Experimental results

- I (273.2 K): thermal conductivity (experimental) 0.5 W/(m K)
- ZrB2 (lattice part): thermal conductivity (experimental) 18.9 W/(m K)
- CaMgSi2O6 (diopside, 293 K): thermal conductivity (experimental) 4.27 W/(m K)
- Si3N4 (ceramic, sintered tool ceramic): thermal conductivity (experimental) 25 W/(m K)
- NaCl (255 K): thermal conductivity (experimental) 7 W/(m K)
- Zn (600 K): thermal conductivity (experimental) 110 W/(m K)
- Al6Si2O13 (ceramic, mullite, 373 K): thermal conductivity (experimental) 5.9 W/(m K)
- Ag (over 99.98% pure, 573.15 K): thermal conductivity (experimental) 407.05 W/(m K)
- MgAl2O4 (ceramic, spinel, corrected to zero porosity, 873 K): thermal conductivity (experimental) 8.121 W/(m K)
- SiO2 (amorphous, vitreous silica, approximate, 223 K): thermal conductivity (experimental) 1.2 W/(m K)
- Dy (273 K): thermal conductivity (experimental) 11 W/(m K)
- BaTiO3 (ceramic): thermal conductivity (experimental) 3.5 W/(m K)
- Bi2Te3 (1.1e+19 carriers per cm³, tetradymite-type, p-type, in the basal plane, 300 K): thermal conductivity (experimental) 2.01 W/(m K)
- Fe0.894Cr0.100Mo0.006 (polycrystal, bcc, smoothed by linear fit, 300 K): thermal conductivity (experimental) 32.09 W/(m K)
- C (Fd-3m, diamond, type IIa, about 1 ppm N): thermal conductivity (experimental) 2000 W/(m K)
- SiO2 (amorphous, 293 K): thermal conductivity (experimental) 1.39 W/(m K)
- U (573 K): thermal conductivity (experimental) 33.4 W/(m K)
- Al2SiO5 (polycrystal, kyanite, 298 K): thermal conductivity (experimental) 14.2 W/(m K)
- TiO2 (298 K): thermal conductivity (experimental) 8.4 W/(m K)
- Mg2SiO4 (forsterite, approximate, 1273 K): thermal conductivity (experimental) 3 W/(m K)
- Cu2ZnSnSe4: thermal conductivity (experimental) 3.2 W/(m K)
- BeO (hexagonal): thermal conductivity (experimental) 250 W/(m K)
- Ta (280 K): thermal conductivity (experimental) 57.7 W/(m K)
- U (α, 366 K): thermal conductivity (experimental) 27.3 W/(m K)
- Sn (polycrystal, white, 200 K): thermal conductivity (experimental) 72 W/(m K)
- Al (solid at melting point, 933.6 K): thermal conductivity (experimental) 210 W/(m K)
- SiC (ceramic, β cubic, CVD material, 400 K): thermal conductivity (experimental) 121 W/(m K)
- SiC (ceramic, α, sintered, 873 K): thermal conductivity (experimental) 50 W/(m K)
- MgO (200 K): thermal conductivity (experimental) 94 W/(m K)
- Mg2Sn0.95Ge0.05 (polycrystal, lattice part, Sb-doped n-type, 298 K): thermal conductivity (experimental) 3.59 W/(m K)
- V (773 K): thermal conductivity (experimental) 36.84 W/(m K)
- Fe: thermal conductivity (experimental) 75.6 W/(m K)